Experimental results

NaCa2Mg2(AsO4)3 (Ia-3d, garnet) | measured | unit cell a = 12.37 Å
GdNi0.28Ga1.72 (P63/mmc, CaIn2 type) | measured | unit cell a = 4.357 Å, c = 7.43 Å
Sr3TiNb4O15 (powder, tungsten bronze type) | measured | unit cell a = 12.361 Å, b = 12.403 Å, c = 7.751 Å
Y (hcp, 298 K) | measured | unit cell a = 3.67 Å
Na2Si2O5 (β (natrosilite)) | measured | unit cell a = 12.3 Å, b = 4.88 Å
Nd1.1088Fe4B4 (rare-earth sublattice subcell of composite structure, 298 K) | measured | unit cell c = 3.524 Å
BaTiO3 (orthorhombic, phase stable 193-278 K) | measured | unit cell a = 3.99 Å, b = 5.669 Å, c = 5.682 Å
NpCo2 (Fd-3m, cubic Laves phase (MgCu2 type)) | measured | unit cell a = 7.043 Å
PuSi2 (I41/amd, α, ThSi2 type) | measured | unit cell a = 3.98 Å
Na2Mn5FeAl(PO4)6 (bobfergusonite, monoclinic) | measured | unit cell c = 11.038 Å
Pr2Pb(SiS4)2 | measured | unit cell a = 8.974 Å, c = 26.64 Å
Cu3AsSe3 (Fd-3m, mgriite) | measured | unit cell a = 5.53 Å
BaZrO3 (Pm-3m, cubic perovskite) | measured | unit cell a = 4.193 Å
LaCu9Mg2 (P63/mmc, TbCu9Mg2 type) | measured | unit cell c = 16.263 Å
Na2MgAlF7 (weberite, 298 K) | measured | unit cell a = 7.051 Å, b = 9.968 Å, c = 7.285 Å
Sc2TiRh5B2 (P4/mbm, 298 K) | measured | unit cell a = 9.297 Å, c = 3.089 Å